Experimental results

By experiment, one obtains for Na0.55WO3 (perovskite, isothermal, linear P-V fit) a bulk modulus of 105 GPa.
Measurements on AgBr (calculated from measured elastic constants, 623 K) yield a bulk modulus of 29.1 GPa.
Measurements on Be4Si2O7(OH)2 (bertrandite, isothermal) yield a bulk modulus of 70 GPa.
Measurements on YH3 (hexagonal (hcp metal sublattice), pressure derivative 5.0) yield a bulk modulus of 71.9 GPa.
Measurements on Ba2Si2TiO8 (fresnoite, adiabatic, constant electric field, 298 K) yield a bulk modulus of 56.9 GPa.
Measurements on NiS2 (vaesite, linear P-V fit to 4 GPa) yield a bulk modulus of 109 GPa.
Measurements on BAs yield a bulk modulus of 148 GPa.
Measurements on Au (isothermal, 298 K) yield a bulk modulus of 166.6 GPa.
By experiment, one obtains for As4S3 (dimorphite) a bulk modulus of 17 GPa.
By experiment, one obtains for Zr2.86(N0.88O0.12)4 (I-43d, cubic Th3P4 type, 298 K) a bulk modulus of 219 GPa.
By experiment, one obtains for NaI (Fm-3m, rock salt, from stiffness constants) a bulk modulus of 16.12 GPa.
Measurements on BeO (polycrystal, 298 K) yield a bulk modulus of 237 GPa.
By experiment, one obtains for U3As4 a bulk modulus of 121 GPa.
Measurements on FeO (wüstite, isothermal) yield a bulk modulus of 154 GPa.
Measurements on Ni (293 K) yield a bulk modulus of 175.4 GPa.
By experiment, one obtains for Cu (approximate) a bulk modulus of 131 GPa.
By experiment, one obtains for CaCO3 (R-3c, calcite) a bulk modulus of 70.2 GPa.
By experiment, one obtains for Ge (Fd-3m, diamond) a bulk modulus of 75.15 GPa.
Measurements on Hg (solid, solid, below room temperature) yield a bulk modulus of 38.2 GPa.
Measurements on C (polycrystal, cubic, 293 K) yield a bulk modulus of 416 GPa.
By experiment, one obtains for NaI a bulk modulus of 15 GPa.
Measurements on Mo (Im-3m, bcc, derived from single-crystal elastic constants, 298 K) yield a bulk modulus of 259.8 GPa.
Measurements on Al2O3 (R-3c, corundum) yield a bulk modulus of 263 GPa.
By experiment, one obtains for KAlSi3O8 (orthoclase, literature value used as rock-model input) a bulk modulus of 57.4 GPa.